Measured properties

- PuAl3 (P63/mmc, PuAl3 type, hexagonal): Vickers hardness (measured) 495 kgf/mm²
- ThO2 (Fm-3m, fluorite type): Vickers hardness (measured) 945 kgf/mm²
- Si3N4 (P63, (001) face, β, HV 0.3): Vickers hardness (measured) 1642 kgf/mm²
- YB6: Vickers hardness (measured) 1800 kgf/mm²